[measured] Fe0.34TaS2 (for Fe): hyperfine field = 18 T
[measured] MgFe2O4 (Fd-3m, spinel, tetrahedral site; formed in olivine heated at 1200 °C, for Fe, 298 K): hyperfine field = 46 T
[measured] Mg0.5Mn0.5Fe2O4 (first of two superimposed spectra, for Fe, 293 K): hyperfine field = 48 T
[measured] Gd3Fe5O12 (Ia-3d, garnet, octahedral a1 site, for Fe, 286 K): hyperfine field = 49 T